Experimental results

composition	cohesive energy (experimental) [kcal/mol]
UB2 (derived from formation enthalpy at 298 K)	430.3
As (enthalpy of atomisation at 298 K, 298 K)	69
HfB2 (derived from the formation enthalpy)	494
S (heat of formation of gaseous atoms)	67
Er (enthalpy of atomisation at 298 K, 298 K)	75.8
Si (enthalpy of sublimation at 298 K, 298 K)	107.7
Cd (atomization energy)	27
CdO	148